[measured] CeRhIn (P-62m, Fe2P type): unit cell = a = 7.547 Å, c = 4.05 Å